- SiC (ceramic, X-ray elastic constant from (2.0.15) plane, sintered, textured): Poisson's ratio (measured) 0.17
- AlN (ceramic, hot-pressed, fully dense, 298 K): Poisson's ratio (measured) 0.25